compound & method & superconducting temperature [K] \\
\hline
Ba0.6K0.4BiO3 (approximate K content) & experiment & 30 \\
Re3Ta2 (D8_b (FeCr type)) & experiment & 1.4 \\